Experimental results

- RbF (Fm-3m, at 486 nm, rock-salt): refractive index (measured) 1.399
- C (Fd-3m, at 590 nm, diamond, natural type IIa): refractive index (measured) 2.41
- Ta (at 579 nm): refractive index (measured) 2.05
- Ca2As2O7(H2O)3 (haidingerite): refractive index (measured) 1.6
- LiTaO3 (film, at 800 nm, epitaxial, in the basal plane): refractive index (measured) 2.15
- BaAl2O4(H2O)6 (at 589 nm, greatest principal value): refractive index (measured) 1.54
- Fe2(SO4)2O(H2O)7 (P-1, at 589 nm, amarantite, middle principal value): refractive index (measured) 1.598
- Ca(VO)2(PO4)2(H2O)5 (at 589 nm, sincosite, approximate value, in the basal plane): refractive index (measured) 1.68
- C (Fd-3m, at 589 nm, diamond, approximate average for gem material): refractive index (measured) 2.42
- NaH2PO4(H2O)1 (at 671 nm, middle principal value): refractive index (measured) 1.4821
- Al(OH)3 (at 589 nm, gibbsite (γ), greatest principal value): refractive index (measured) 1.589
- Al2SiO5 (Pnnm, at 589 nm, andalusite, average of mineral's range, middle principal value): refractive index (measured) 1.638
- BaAl2Si3O10(H2O)4 (at 589 nm, eddingtonite, greatest principal value): refractive index (measured) 1.557
- SiO2 (at 450 nm, quartz, in the basal plane): refractive index (measured) 1.553
- CaMoO4 (at 589 nm, greatest principal value): refractive index (measured) 1.984
- CaI2 (at 410 nm): refractive index (measured) 1.8
- PbWO4 (at 589 nm, stolzite, along c, 298 K): refractive index (measured) 2.182
- TiO2 (P42/mnm, at 589.3 nm, rutile, in the basal plane, 293 K): refractive index (measured) 2.616
- NaCl (film, at 57000 nm): refractive index (measured) 1.02
- Se (at 281 nm, in the basal plane): refractive index (measured) 1.9
- Rh(NH3)3(NO2)3 (first of two listed entries, middle principal value): refractive index (measured) 1.72
- CaSO4 (at 589 nm, anhydrite II, middle principal value): refractive index (measured) 1.576
- CaCO3 (R-3c, at 214.4 nm, calcite, along c, 291 K): refractive index (measured) 1.56
- CaF2 (Eu-doped): refractive index (measured) 1.43
- Al2O3 (R-3c, at 3800 nm, sapphire, birefringent): refractive index (measured) 1.684
- GaAs (at 10600 nm): refractive index (measured) 3.27
- TiO1.70 (film, at 632.8 nm, ALD at 80 C, as deposited): refractive index (measured) 2.21
- InAs (at 413.3 nm): refractive index (measured) 3.197
- Na4Al4Si6O20(H2O)3 (at 589 nm, analcite, synthetic, hydrothermal, isotropic): refractive index (measured) 1.493
- MgAl2O4 (Fd-3m, at 589 nm, spinel, blue gem, approximate): refractive index (measured) 1.72
- Na2CaSi10Al4O28(H2O)20 (at 589 nm, faujasite): refractive index (measured) 1.48
- KH2PO4 (at 400 nm, absolute, relative to vacuum, in the basal plane, 297.95 K): refractive index (measured) 1.5245